Values from experiment

- Al0.37Ga0.63As (film, multi-quantum well, corrected for confinement energies, with AlAs, Al0.37Ga0.63As's edge is higher, 6 K): size of the valence band offset (experimental) 342 meV
- In0.53Ga0.47As (lattice matched, InGaAs grown on InP, with InP, In0.53Ga0.47As's edge is higher): size of the valence band offset (experimental) 440 meV
- PbSe (uncertainty 30 meV, nearly aligned bands, with Pb0.987Eu0.013Se, PbSe's edge is higher, 298 K): size of the valence band offset (experimental) 9 meV
- MoSe2 (monolayer, monolayer heterobilayer, valence band edge at K, with WSe2, WSe2's edge is higher): size of the valence band offset (experimental) 300 meV